Reported measurements

formula, source, formation enthalpy [kJ/mol]
LuNi (298 K), lab-measured, -95
Mg(NO3)2(H2O)2 (298 K), lab-measured, -1468.4
NdCl3(H2O)6 (298.15 K), lab-measured, -2897
ThO2 (298 K), lab-measured, -1231
CoBr2 (298 K), lab-measured, -220.9
VCl3 (298 K), lab-measured, -580.7
CdS (298 K), lab-measured, -144.3
Fe2O3 (298 K), lab-measured, -820
Sc2O3 (C-type), lab-measured, -1906
"PbCO3 (cerussite, 298.15 K)", lab-measured, -699.2
PtBr3 (298.15 K), lab-measured, -130.9
UO3 (298 K), lab-measured, -1218
"Ca3(PO4)2 (β, whitlockite, 298 K)", lab-measured, -4120.8
PtZr, lab-measured, -190
Cs2U2O7 (298.15 K), lab-measured, -3225.5
AuCl3(H2O)2 (298 K), lab-measured, -715
"MgWO4 (monoclinic, 298 K)", lab-measured, -1535
NiBr2 (298 K), lab-measured, -212.2
Na2HfCl6 (298 K), lab-measured, -1857
CsH (298 K), lab-measured, -56.5
CuCl, lab-measured, -137.5
"AgI (iodargyrite, 298 K)", lab-measured, -61.84
Hg3(AsO4)2 (298 K), lab-measured, -1271
"H2MoO4(H2O) (yellow form, 298 K)", lab-measured, -1360